Measured properties

In the laboratory, FeCO3 shows a birefringence of 0.24.
In the laboratory, BaTiO3 (at 589 nm, tetragonal, 298 K) shows a birefringence of 0.055.
In the laboratory, ZrSiO4 (I41/amd, at 589 nm, zircon, natural gem) shows a birefringence of 0.059.
According to lab measurements, CaCO3 has a birefringence of 0.17.
According to lab measurements, Ca2(Mg4.6Al1.4)(Si2.5Al5.5)O20(OH)4 (clintonite, n_gamma minus n_alpha) has a birefringence of 0.012.
According to lab measurements, NH4H2PO4 has a birefringence of 0.045.